Reported measurements

formula & method & thermal conductivity [W/(m K)] \\
\hline
SiO2 (amorphous, fused silica, 573 K) & experiment & 1.83 \\
Pt (573 K) & experiment & 72 \\
Dy (in the basal plane, 80 K) & experiment & 12 \\
Mg (293 K) & experiment & 142 \\
GdVO4 (along a, 92 K) & experiment & 38 \\
Ni (303.2 K) & experiment & 82.8 \\
ZnO (ceramic, gray, bulk density 5.20 g/cm3, 422 K) & experiment & 17.7 \\
V (373 K) & experiment & 30.9 \\
Cu (fcc) & experiment & 393.6 \\
Si3N4 & experiment & 18.44 \\
AlN (ceramic, commercial sintered ceramic) & experiment & 220 \\
C (graphite, pyrolytic, in the basal plane, 2000 K) & experiment & 262 \\
Au (113 to 973 K) & experiment & 290 \\
Cu (polycrystal, oxygen-free copper, 99.9%, typical wrought) & experiment & 391 \\
MgO (single crystal or low-porosity sintered, 673 K) & experiment & 16.3 \\
CaSO4 (anhydrite, k11 tensor component, 298 K) & experiment & 5.6 \\
Al2SiO5 (kyanite, along b, 422 K) & experiment & 12.3 \\
C (monolayer, graphene, single layer, in the basal plane) & experiment & 4100 \\
SiO2 (quartz, soil mineral component) & experiment & 8.8 \\
SiO2 (quartz, along c, 366 K) & experiment & 9.2 \\
C (Fd-3m, diamond, type Ia, about 2000 ppm N) & experiment & 800 \\
Cu (oxygen-free copper TU1) & experiment & 390 \\
Cr (bcc, 300 K) & experiment & 94 \\
Mg (P63/mmc, hcp, 293 K) & experiment & 164.69 \\